Values from experiment

By experiment, one obtains for SiO2 (amorphous, film, antireflective coating) a refractive index of 1.5.
Measurements on K2Pb(Si2O5)2 (at 589 nm, middle principal value) yield a refractive index of 1.6.
By experiment, one obtains for NaAlSi3O8 (at 589 nm, monalbite, high-temperature form, middle principal value) a refractive index of 1.5.
By experiment, one obtains for LaSc3(BO3)4 (at 1000 nm, along y) a refractive index of 1.8.
By experiment, one obtains for N2H4(HN3) (at 589 nm, solid, least principal value) a refractive index of 1.5.
By experiment, one obtains for Al2SiO5 (P-1, at 589 nm, kyanite, middle principal value) a refractive index of 1.7.
By experiment, one obtains for Na2SO4(H2O)10 (at 589 nm, monoclinic) a refractive index of 1.4.
Measurements on BaSO4 (Pnma, at 589 nm, barite, single value for birefringent mineral) yield a refractive index of 1.6.
By experiment, one obtains for Si (at the band-gap energy) a refractive index of 3.6.
Measurements on AlAs0.56Sb0.44 (at 1300 nm) yield a refractive index of 3.1.
By experiment, one obtains for Mg3ClB7O13 (at 589 nm, boracite, orthorhombic, single listed value) a refractive index of 1.7.
Measurements on CaTiO3 (at 589 nm) yield a refractive index of 2.4.
Measurements on Na2ZrOSiO4 (at 589 nm, least principal value) yield a refractive index of 1.7.
By experiment, one obtains for Sr0.58Ba0.42Nb1.94O6 (film, tetragonal tungsten bronze, in the basal plane) a refractive index of 2.2.
Measurements on KAl2(AlSi3O10)(OH)2 (C2/c, at 589 nm, muscovite, middle principal value) yield a refractive index of 1.6.
By experiment, one obtains for MgAl2O4 (Fd-3m, at 2325.42 nm, spinel) a refractive index of 1.7.
Measurements on PbWO4 (at 589 nm, stolzite, greatest principal value) yield a refractive index of 2.3.
By experiment, one obtains for Cu (at 539 nm) a refractive index of 1.
By experiment, one obtains for AlN (at 10600 nm) a refractive index of 0.81.
Measurements on CdSe (at 2360 nm, hexagonal (6mm), in the basal plane, 293 K) yield a refractive index of 2.5.
By experiment, one obtains for Na2Al2Si3O10(H2O)2 (at 589 nm, natrolite, greatest principal value, 298 K) a refractive index of 1.5.
By experiment, one obtains for Ca3Al2Si3O12 (at 589 nm, grossularite garnet) a refractive index of 1.7.
By experiment, one obtains for Zn4(PO4)2(OH)2(H2O)3 (at 589 nm, spencerite, single value given for biaxial mineral) a refractive index of 1.6.
Measurements on CaO (film, at 589 nm) yield a refractive index of 1.8.